Measured properties

In the laboratory, GaAs (cubic) shows an elastic constant C12 of 53.2 GPa.
According to lab measurements, Pb has an elastic constant C12 of 40.9 GPa.
According to lab measurements, CaMg(CO3)2 (R-3, dolomite) has an elastic constant C12 of 71 GPa.
In the laboratory, Au (Fm-3m, fcc, 800 K) shows an elastic constant C12 of 150.5 GPa.